Laboratory data

compound	core-level binding energy (experimental) [eV]
NaF (2s, for F)	31.3
LiF (1s, for F)	685.6
AuSe (4f7/2, Au+ site, disordered deposit from aqueous solution, for Au)	85.4
Au (5p1/2, for Au)	74.2
Co (film, 2p3/2, Co layer at MgO/Co interface, C 1s at 284.6 eV, for Co)	777.9
AgF2 (3d5/2, for Ag)	367.3
NiAl2O4 (Ni 2p3/2, for Ni)	857
Fe2O3 (O 1s, average of database entries, for O)	529.9
S (1s, for S)	2472
Tc (2p3/2, for Tc)	2677
GaN (film, 2p1/2; as-grown surface with C and O, C 1s at 285.4 eV, for Ga)	1144.6
Dy (5p, for Dy)	26.3
CdSe0.65Te0.35 (3d5/2, for Te)	572.6
Au (4f line, used as energy calibration reference, for Au)	84
V2O5 (2p3/2, bulk sample, for V)	517
In (4d3/2, for In)	17.4
TiO2 (film, 2p3/2, nanoporous undoped film, for Ti, 298 K)	458.5
K2BeF4 (3p, charging-corrected, relative to vacuum, for K)	22.4
PrBa0.5Sr0.5Co2O5 (Pm-3m, cubic perovskite, 3d5/2, Pr3+ component; oxygen content 5+delta; one value for Ba-deficient series x=0-0.08, for Pr)	927.3
NiO (2p3/2, Ni3+ component, slightly Ni-deficient NiO, for Ni)	855.5
NiO (Ni 2p3/2, for Ni)	854
Y3Al5O12 (Ia-3d, garnet, Al 2p, octahedral Al site, doped with Pr and Mg, for Al)	74.2
ZnO (film, 1s, F-doped, 1.2 at.% F, for O)	530.9
WC (3d5/2, for W)	1807.7
Na2MoO4 (3p3/2, for Mo)	398
LiBF4 (Li 1s, for Li)	58
Cu3BiS3 (4f7/2, after surface cleaning, for Bi)	158.19
Na2MoO4(H2O)2 (3d5/2, referenced to C 1s = 290.0 eV, for Mo)	238.85
FeSO4 (S 2p, referenced to C 1s = 285.0 eV, for S)	168.9
TiO1.89N0.05 (film, N 1s, N bound to Ti, for N)	396
Bi4Ti3O12 (film, 2p3/2, for Ti)	457.96
In (N2,3 (4p), for In)	77